Laboratory data

Experiment gives Al70Co15Ni15 (decagonal quasicrystal, rounded period along tenfold axis, along c) a unit cell of c = 4 Å.

Experiments find that V4C3 (hexagonal) has a unit cell of a = 2.919 Å, c = 27.79 Å.

Experiment gives WBe20 (Fd-3m) a unit cell of a = 11.64 Å.

Experiment gives Na0.9K0.1Cl a unit cell of a = 5.716 Å.

Experiment gives CdSiP2 (chalcopyrite) a unit cell of a = 5.68 Å, c = 10.431 Å.

Experiment gives La4S3(Si2O7) (tetragonal) a unit cell of a = 12.098 Å, c = 14.379 Å.

Experiments find that ZnIn2S4 (polytype XIIa) has a unit cell of a = 3.85 Å, c = 148.08 Å.

Experiments find that ErFe7.4Mn4.6 (I4/mmm, polycrystal, ThMn12 type, nominal composition, 298 K) has a unit cell of a = 8.472 Å, c = 4.755 Å.

Experiment gives HgIn2Te4 (defect chalcopyrite structure uncertain, 298 K) a unit cell of a = 6.186 Å, c = 12.37 Å.

Experiment gives La (Im-3m, γ, bcc, high-temperature phase, stable above 864 C) a unit cell of a = 4.26 Å.

Experiment gives Co3(PO4)2 (powder, metastable lacunary olivine, monoclinic, P21/b setting, unique axis c) a unit cell of a = 5.92 Å, b = 10.334 Å, c = 4.75 Å.

Experiments find that UV2Al21 has a unit cell of a = 10.24 Å, c = 14.482 Å.